Laboratory data

[experimental] Nb (Im-3m, bcc, 298 K): Young's modulus = 105 GPa
[experimental] BN (nanosheet, in-plane, from 2D modulus assuming 0.33 nm thickness, in the basal plane): Young's modulus = 676 GPa